{"formula": "SiC (P63mc, 4H, along c)", "source": "experimental", "static permittivity": 9.8}
{"formula": "SiO2 (quartz, typical approximate value)", "source": "experimental", "static permittivity": 4.4}
{"formula": "Pr2O3", "source": "experimental", "static permittivity": 25}
{"formula": "SiO2 (quartz, at 3 GHz, approximate guide value)", "source": "experimental", "static permittivity": 4.5}
{"formula": "(NH4)2SO4 (small AC field, along c, 298 K)", "source": "experimental", "static permittivity": 9.2}
{"formula": "SiC (α, 6H)", "source": "experimental", "static permittivity": 10.2}
{"formula": "ZrSiO4 (zircon, along c)", "source": "experimental", "static permittivity": 10.69}
{"formula": "LiNbO3 (constant stress, along c)", "source": "experimental", "static permittivity": 32}
{"formula": "Bi4Ge3O12 (cubic)", "source": "experimental", "static permittivity": 16}
{"formula": "CaSO4(H2O)2 (gypsum, along c)", "source": "experimental", "static permittivity": 10.3}
{"formula": "Pb0.9Sr0.1(Zn0.0667Nb0.1333Zr0.4Ti0.4)O3 (ceramic, perovskite)", "source": "experimental", "static permittivity": 1832}
{"formula": "CaTiO3 (ceramic, approximate, with 1% ZrO2 sintering additive)", "source": "experimental", "static permittivity": 150}
{"formula": "Si (pure)", "source": "experimental", "static permittivity": 11.8}
{"formula": "Al2O3 (R-3c, sapphire, at 1 THz, in the basal plane)", "source": "experimental", "static permittivity": 9.43}
{"formula": "ZnO (hexagonal, point group 6mm, constant stress, in the basal plane)", "source": "experimental", "static permittivity": 9.26}
{"formula": "Ca5Ta2Ti0.6Hf0.4O12 (ceramic, at microwave frequency)", "source": "experimental", "static permittivity": 34}
{"formula": "Zr0.8Sn0.2TiO4 (ceramic, microwave frequency, alkoxide-derived powder, sintered at 1600 C for 3 h)", "source": "experimental", "static permittivity": 40}
{"formula": "ZrSiO4 (zircon, in the basal plane, 293 K)", "source": "experimental", "static permittivity": 12}
{"formula": "InAs (cubic)", "source": "experimental", "static permittivity": 14.3}
{"formula": "TiO2 (P42/mnm, film, rutile, ALD film 13-14 nm thick, RuO2 electrode capacitor)", "source": "experimental", "static permittivity": 130}
{"formula": "AlN (substrate material)", "source": "experimental", "static permittivity": 8.5}
{"formula": "Al2O3 (ceramic, corundum, microwave frequency)", "source": "experimental", "static permittivity": 10}
{"formula": "SrTiO3 (film, at 1 GHz, doped with 1 mol% W, epitaxial on LaAlO3)", "source": "experimental", "static permittivity": 177}
{"formula": "Ta2O5 (film, at 100 kHz, crystalline, a-axis oriented, annealed at 750 C, on Pt-coated Si, 298 K)", "source": "experimental", "static permittivity": 51.7}
{"formula": "Al2O3 (R-3c, sapphire, 10^3 to 10^9 Hz, along c, 298 K)", "source": "experimental", "static permittivity": 11.5}
{"formula": "LiH3(SeO3)2 (monoclinic, along a, 298 K)", "source": "experimental", "static permittivity": 29}
{"formula": "GaP (cubic)", "source": "experimental", "static permittivity": 11}
{"formula": "PbZn0.3033Nb0.6067Ti0.09O3 (tetragonal perovskite, constant stress (free), poled along [111], along [111], 403 K)", "source": "experimental", "static permittivity": 8200}
{"formula": "(NH4)2SO4 (orthorhombic, along c, 298 K)", "source": "experimental", "static permittivity": 10.1}
{"formula": "LiNiPO4 (ceramic, microwave frequency, sintered at 825 C, over 95% dense)", "source": "experimental", "static permittivity": 5.18}
{"formula": "RbCl (290 K)", "source": "experimental", "static permittivity": 4.89}
{"formula": "NaH3(SeO3)2 (approximate, at 200 kHz, along a, 273 K)", "source": "experimental", "static permittivity": 75}